Measurements on LaFeO3 (perovskite, cubic or pseudocubic perovskite cell) yield a unit cell of a = 3.92 Å. Measurements on Ca3V10O28(H2O)17 (pascoite) yield a unit cell of a = 16.834 Å, b = 10.156 Å, c = 10.921 Å. Measurements on FeS2 (Pa-3, polycrystal, pyrite, natural mineral in ore) yield a unit cell of a = 5.429 Å. By experiment, one obtains for CuPb(TeO3)2 (cubic) a unit cell of a = 12.601 Å.